Values from experiment

[experimental] Mg3Pb3TeAs2O14 (polycrystal, trigonal, calculated from X-ray cell): density = 5.997 g/cm³
[experimental] In (288 to 293 K): density = 7.25 g/cm³